{"formula": "Yb4Bi3 (I-43d, polycrystal, anti-Th3P4, 298 K)", "source": "experimental", "bulk modulus [GPa]": 32}
{"formula": "Ca3Al2(SiO4)3 (grossular garnet, isothermal, 300 K)", "source": "experimental", "bulk modulus [GPa]": 167}